- SiC (F-43m, beta (cubic), approximate value): band gap (measured) 2.2 eV
- PbO (298 K): band gap (measured) 1.9 eV
- ZnSe (P63mc, wurtzite, direct, 0 K): band gap (measured) 2.8 eV
- TiO2 (P42/mnm, powder, rutile, catalyst powder, 3 m2/g): band gap (measured) 3.09 eV